Ba5BiTi3Nb7O30 (tungsten-bronze type, ferroelectricity marked uncertain) was studied experimentally, and its ferroelectric Curie temperature equals 15 °C. As measured, SrBi2Nb2O9 (layer-structure oxide, ferroelectricity marked uncertain) is found to have a ferroelectric Curie temperature of 440 °C. As measured, BaTiO3 (ceramic, doped with 0.1 wt% Yb2O3) is found to have a ferroelectric Curie temperature of 127 °C. As measured, Pb(Mg0.2467Nb0.4933Ti0.26)O3 (Mn-doped) is found to have a ferroelectric Curie temperature of 120 °C. (PbIn0.5Nb0.5O3)0.63(PbTiO3)0.37 (approximate, morphotropic phase boundary composition) was studied experimentally, and its ferroelectric Curie temperature equals 320 °C. As measured, KTa0.65Nb0.35O3 (perovskite, approximate, cubic to tetragonal transition) is found to have a ferroelectric Curie temperature of 10 °C. PbNb2O6 (ceramic, about 93% dense, sintered at 1250 C) was studied experimentally, and its ferroelectric Curie temperature equals 534 °C. Pb0.98La0.02(Zr0.65Ti0.35)0.995O3 (ceramic, PLZT 2/65/35) was studied experimentally, and its ferroelectric Curie temperature equals 320 °C. PbTiO3 (perovskite, tetragonal to cubic) was studied experimentally, and its ferroelectric Curie temperature equals 490 °C. As measured, PbNb2O6 (tungsten bronze type) is found to have a ferroelectric Curie temperature of 570 °C. As measured, BaTiO3 (ceramic, approximate) is found to have a ferroelectric Curie temperature of 130 °C. Bi4Ti3O12 (orthorhombic to tetragonal transition) was studied experimentally, and its ferroelectric Curie temperature equals 675 °C. Ba2Na3GdNb10O30 was studied experimentally, and its ferroelectric Curie temperature equals 170 °C. BaTiO3 (approximate, cubic to tetragonal) was studied experimentally, and its ferroelectric Curie temperature equals 120 °C. PbNb2O6 (ceramic) was studied experimentally, and its ferroelectric Curie temperature equals 570 °C. BaBi4Ti4O15 (Bi4Ti3O12-related layered perovskite) was studied experimentally, and its ferroelectric Curie temperature equals 395 °C. As measured, BaTiO3 (perovskite, grown from excess titania) is found to have a ferroelectric Curie temperature of 134 °C. BaTiO3 (approximate) was studied experimentally, and its ferroelectric Curie temperature equals 135 °C. K0.5Bi0.5TiO3 (ceramic, perovskite, apparent, permittivity maximum at 10 kHz, relaxor, 91.2% dense) was studied experimentally, and its ferroelectric Curie temperature equals 385 °C. As measured, Ba(Zr0.02Ti0.98)O3 is found to have a ferroelectric Curie temperature of 111 °C. As measured, PrBi4Ti3FeO15 is found to have a ferroelectric Curie temperature of 740 °C. As measured, LiTaO3 (R3c) is found to have a ferroelectric Curie temperature of 665 °C. As measured, Sm2(MoO4)3 is found to have a ferroelectric Curie temperature of 190 °C. K0.498Na0.498Li0.004Nb0.996Bi0.004O3 (approximate, doped with 0.375% MnO2) was studied experimentally, and its ferroelectric Curie temperature equals 400 °C. As measured, Ba0.7Sr0.3TiO3 (ceramic, tetragonal perovskite, sintered at 1400 C, at 1 kHz, diffuse transition) is found to have a ferroelectric Curie temperature of 33 °C. Bi2.7Gd0.3TiNbO9 (ceramic, two-layer Aurivillius) was studied experimentally, and its ferroelectric Curie temperature equals 950 °C. As measured, Ba0.75Bi8.32Ti7O27 (BiT-BBTi superlattice-structured layered perovskite) is found to have a ferroelectric Curie temperature of 540 °C. As measured, SbSI (ceramic, hot-pressed) is found to have a ferroelectric Curie temperature of 30 °C. As measured, Bi4Ti2.98V0.02O12 (ceramic, bismuth layer-structured (m=3), orthorhombic, grain-oriented hot-forged ceramic) is found to have a ferroelectric Curie temperature of 678 °C. K0.5Bi4.5Ti4O15 (ceramic, Aurivillius, 95% dense) was studied experimentally, and its ferroelectric Curie temperature equals 555 °C. As measured, BaBi2Ta2O9 (layer-perovskite, diffuse phase transition) is found to have a ferroelectric Curie temperature of 110 °C. As measured, Na0.5Bi0.5TiO3 (ceramic, perovskite, temperature of permittivity maximum, relaxor; depolarisation near 200 C) is found to have a ferroelectric Curie temperature of 320 °C.